ZrB2 (polycrystal, pyrolytic CVD material, corrected to full density, 2423 K) was studied experimentally, and its thermal conductivity equals 84 W/(m K).
Sn (along c, 80 K) was studied experimentally, and its thermal conductivity equals 71 W/(m K).
As measured, V (Im-3m, bcc) is found to have a thermal conductivity of 32 W/(m K).
Si (polycrystal) was studied experimentally, and its thermal conductivity equals 70 W/(m K).
YB12 (293 K) was studied experimentally, and its thermal conductivity equals 27.2 W/(m K).
As measured, Cu (oxygen-free copper, 99.92% min, 298 K) is found to have a thermal conductivity of 398 W/(m K).
KGd(WO4)2 (wolframite type, along a) was studied experimentally, and its thermal conductivity equals 2.6 W/(m K).
Bi2Te2.7Se0.3 (polycrystal, n-type, 30 um grains, 300 K) was studied experimentally, and its thermal conductivity equals 1.6 W/(m K).